Experiment gives AlPO4 (berlinite) an elastic constant C33 of 86 GPa.
Experiments find that LiNbO3 (trigonal, adiabatic, 298 K) has an elastic constant C33 of 243 GPa.
Experiment gives Nd (P63/mmc, α-La type (dhcp)) an elastic constant C33 of 61 GPa.
Experiment gives Al2O3 (trigonal (rhombohedral)) an elastic constant C33 of 501 GPa.
Experiment gives BN (P63/mmc, hexagonal) an elastic constant C33 of 36 GPa.
Experiments find that SiO2 (quartz) has an elastic constant C33 of 107 GPa.
Experiment gives CdGeAs2 an elastic constant C33 of 87 GPa.
Experiment gives Sc (P63/mmc, hcp, 300 K) an elastic constant C33 of 107 GPa.